Values from experiment

When MgCO3 (R-3c, calcite type) is measured, the unit cell is a = 4.637 Å, c = 15.023 Å.
Researchers measured EuFe2Al8 (CeFe2Al8 type) and found that its unit cell is a = 12.53 Å, b = 14.503 Å, c = 4.036 Å.
Researchers measured TbNi4B (P6/mmm, 298 K) and found that its unit cell is a = 4.998 Å.
When AgGaGe5Se12 (orthorhombic) is measured, the unit cell is c = 7.136 Å.